Reported measurements

compound & method & Vickers or Knoop hardness [GPa] \\
\hline
MgO (Fm-3m, periclase, rock salt type) & experiment & 7.35 \\
Ti5Si3 (P63/mcm, D8_8, Mn5Si3 type) & experiment & 9.67 \\
BeO (P63mc, wurtzite) & experiment & 14.71 \\
TiO2 (P42/mnm, rutile) & experiment & 10.89 \\
ZrO2 (P21/c, baddeleyite) & experiment & 11.77 \\